Laboratory data

## GdMnO3 (orthorhombic)
Experimental results
unit cell: b = 5.84 Å

## Ga (A11)
Experimental results
unit cell: a = 4.523 Å, b = 7.661 Å, c = 4.524 Å

## ZnPS3 (monoclinic)
Experimental results
unit cell: a = 5.98 Å

## SnCl2(H2O)2 (293 K)
Experimental results
unit cell: a = 9.32 Å, b = 7.255 Å, c = 8.97 Å

## Nd3Fe27.0V2.0H4.0 (powder)
Experimental results
unit cell: a = 10.727 Å, b = 8.632 Å, c = 9.783 Å

## Dy2.293Pb0.56S4 (cubic)
Experimental results
unit cell: a = 8.425 Å

## Bi4LaTa3O15 (Aurivillius m=1.5, orthorhombic, subcell; electron diffraction shows doubled cell)
Experimental results
unit cell: c = 20.82 Å

## Ca3NiMnO6 (R-3c, K4CdCl6 type)
Experimental results
unit cell: a = 9.096 Å, c = 10.567 Å